Experimental results

formula, source, Curie-Weiss temperature [K]
Co2PO4F (Curie-Weiss fit above about 100 K), lab-measured, -53
"Nd (P63/mmc, α, polycrystal or average)", lab-measured, 3.3
"Mn2VO4 (Fd-3m, spinel, asymptotic, from Néel hyperbola fit)", lab-measured, -310
CuRh2O4 (tetragonally distorted spinel), lab-measured, -70
"La13Cu9V4O38.5 (P63/m, fit 30-220 K)", lab-measured, -107
"Gd (P63/mmc, hcp)", lab-measured, 310
"LaMnO3 (cubic, Mn4+-free, vacuum annealed at 1500 °C, fit above structural transition)", lab-measured, 225
KCrO2, lab-measured, -160